Laboratory data

Experiments find that CsGaSnS4 (α, orthorhombic) has a unit cell of b = 7.379 Å.
Experiments find that NiCoFeCrPd (Fm-3m, fcc, 298 K) has a unit cell of a = 3.668 Å.
Experiments find that YNiSn (TiNiSi type) has a unit cell of a = 7.115 Å, b = 4.49 Å, c = 7.665 Å.
Experiment gives GdPt2 (Fd-3m, MgCu2 type) a unit cell of a = 7.637 Å.